Measured properties

By experiment, one obtains for NH4FeBP2O8(OH) (monoclinic, calculated from X-ray cell) a density of 2.618 g/cm³.

By experiment, one obtains for Gd (298 K) a density of 7.87 g/cm³.

By experiment, one obtains for MnSO4 (Cmcm, α, X-ray density) a density of 3.46 g/cm³.

Measurements on CaAl2(Si2O7)(OH)2(H2O) (lawsonite, specific gravity of mineral) yield a density of 3.09 g/cm³.

By experiment, one obtains for Na3AlF6 (cryolite, specific gravity, rounded) a density of 3 g/cm³.

Measurements on U4O9 (cubic) yield a density of 11.2 g/cm³.

By experiment, one obtains for ZrW2O8 (P213, cubic, ordered, 0.3 K) a density of 5.0345 g/cm³.

By experiment, one obtains for Sn (initial density of shock-wave samples) a density of 7.28 g/cm³.

Measurements on CaMg(CO3)2 (dolomite, given as specific gravity) yield a density of 2.9 g/cm³.

Measurements on CeO2 (theoretical density) yield a density of 7.2 g/cm³.

By experiment, one obtains for Sb2Te3 (hexagonal) a density of 6.52 g/cm³.

Measurements on HgO (given as specific gravity) yield a density of 11.1 g/cm³.

Measurements on Ba2Co2Fe28O46 (X-type hexaferrite) yield a density of 5.29 g/cm³.

Measurements on Mn2O3 (Ia-3, bixbyite) yield a density of 5.1 g/cm³.

By experiment, one obtains for FeCaAlS(OH)5 (vyalsovite, calculated from X-ray cell) a density of 1.96 g/cm³.

By experiment, one obtains for Y2PbS4 (orthorhombic, calculated from X-ray cell) a density of 4.9719 g/cm³.